Experiment gives Sr0.6Ba0.4Nb2O6 (tungsten bronze, along c) a static permittivity of 1000. Experiment gives LaCl3 (hexagonal, along c, 293 K) a static permittivity of 9.7. Experiment gives Ba0.8Sr0.2Ti0.9Zr0.1O3 (ceramic, fine-grained, sintered at 1200 C, approximate, 353 K) a static permittivity of 8000. Experiment gives Al2O3 (film, anodic, 0.2 um capacitor dielectric) a static permittivity of 9. Experiment gives Ba3MgTa1.8W0.1Ti0.1O9 (ceramic, at microwave frequency) a static permittivity of 22. Experiment gives LiNbO3 (in the basal plane) a static permittivity of 44. Experiments find that ZnTe (300 K) has a static permittivity of 9. Experiments find that BeO has a static permittivity of 7.4. Experiments find that C has a static permittivity of 5.7. Experiment gives Si3N4 (amorphous, film, PECVD, typical value) a static permittivity of 7. Experiment gives Al2O3 (film, approximate, thin film) a static permittivity of 9. Experiments find that PbZr0.45Ti0.55O3 (film, RF magnetron sputtered film) has a static permittivity of 400.